compound, source, refractive index
InP (high-frequency optical limit), measured, 3.1
"C (Fd-3m, at 400 nm, diamond, natural diamond)", measured, 2.4641
"SiO2 (amorphous, film, at 250 nm)", measured, 1.494
"NH4Br (solid, extrapolated to infinite wavelength)", measured, 1.672
"Rb2Zn(SO4)2(H2O)6 (at 656 nm, monoclinic, greatest principal value)", measured, 1.4945
"Cu(UO2)2(PO4)2(H2O)8 (P4/n, at 589 nm, metatorbernite, approximate, in the basal plane)", measured, 1.626
"Na12Mg7(SO4)13(H2O)15 (at 589 nm, löweite, along c)", measured, 1.478
"CaCO3 (R-3c, at 643 nm, calcite, relative to air, in the basal plane)", measured, 1.655